Laboratory data

Measurements on CdTe yield a refractive index of 2.6.